Reported measurements

- Tl (alpha, for Tl, in the basal plane, 420 to 500 K): activation energy of diffusion (experimental) 94.6 kJ/mol